What is the band gap of CsMgI3? It is around 4.8 eV.

Cs2ZnGe3Se8 (E_g = 2.31 eV) is a semiconductor.